Laboratory data

By experiment, one obtains for LiNi0.5Co0.2Mn0.3O2 (for Li, 298 K) a diffusion coefficient of 3e-11 cm²/s.

Measurements on Ag (for In, 1000 K) yield a diffusion coefficient of 6.6e-10 cm²/s.

Measurements on MoSi2 (approximate value, for Si, along c, 1010 K) yield a diffusion coefficient of 3e-14 cm²/s.

By experiment, one obtains for Co1.11Fe1.89O4 (self-diffusion, depends on oxygen pressure, for Co, 1453 K) a diffusion coefficient of 1.6e-10 cm²/s.

By experiment, one obtains for Ag (chemical diffusion, 15.49 at.% Zn alloy, for Zn, 1123 K) a diffusion coefficient of 2.3e-08 cm²/s.

By experiment, one obtains for Ge (mobile Ni species with level at Ev + 0.14 eV, derived from drift mobility, for Ni, 298 K) a diffusion coefficient of 5.1e-15 cm²/s.

Measurements on Nb0.98W0.02 (polycrystal, for W, 2680 K) yield a diffusion coefficient of 4.35e-09 cm²/s.

By experiment, one obtains for La0.80Sr0.20CoO3 (perovskite, tracer D*, pO2 1 atm, for O, 1073 K) a diffusion coefficient of 9.87e-10 cm²/s.

By experiment, one obtains for Fe (α (bcc), for Fe, 1173 K) a diffusion coefficient of 3.66e-11 cm²/s.

Measurements on Zr (P63/mmc, α, random crystal orientation, for Ag, 1094 K) yield a diffusion coefficient of 4e-12 cm²/s.

By experiment, one obtains for HgTe (interdiffusion, metal saturated, extrapolated to pure compound, for Cd, 723 K) a diffusion coefficient of 5e-12 cm²/s.

By experiment, one obtains for Pr2NiO4 (chemical diffusion coefficient, oxygen-hyperstoichiometric (4+delta), for O, 973 K) a diffusion coefficient of 0.0003 cm²/s.

Measurements on Fe2O3 (α, for Fe, 1273 K) yield a diffusion coefficient of 2e-15 cm²/s.

By experiment, one obtains for Ti (α, for C, 1055 K) a diffusion coefficient of 5e-09 cm²/s.

Measurements on Ni (for H, 398 K) yield a diffusion coefficient of 3.4e-08 cm²/s.

By experiment, one obtains for Au0.025Cu0.975 (polycrystal, for Au, 1133 K) a diffusion coefficient of 1.8e-10 cm²/s.

Measurements on Cu2O (self-diffusion, Cu-deficient, O2 pressure 80.553 hPa, for Cu, 1273 K) yield a diffusion coefficient of 8e-08 cm²/s.

By experiment, one obtains for Mg1.8Fe0.2SiO4 (olivine, for Mg, 1673 K) a diffusion coefficient of 3.8e-11 cm²/s.

By experiment, one obtains for V2O5 (for Li, 298 K) a diffusion coefficient of 1e-08 cm²/s.

Measurements on Pr0.15Sm0.15Ce0.35Zr0.35O2 (bulk, oxygen-deficient, LaNiPt-loaded catalyst, for O, 973 K) yield a diffusion coefficient of 3e-14 cm²/s.

By experiment, one obtains for Cr2O3 (lattice diffusion, oxygen activity 5e-20, Cr/Cr2O3 equilibrium, for Cr, 1373 K) a diffusion coefficient of 9.6e-18 cm²/s.

By experiment, one obtains for Cu0.971In0.029 (intrinsic diffusion coefficient, for In, 1089 K) a diffusion coefficient of 1.65e-09 cm²/s.

By experiment, one obtains for Cu (lattice diffusion, measured during electromigration; temperature corrected using known D(T), for Ag, 1179 K) a diffusion coefficient of 1.3e-09 cm²/s.

Measurements on Pd0.36Au0.42Ag0.22 (partial (direct) coefficient in ternary alloy, Pd as dependent component, for Au, 1393 K) yield a diffusion coefficient of 1.29e-09 cm²/s.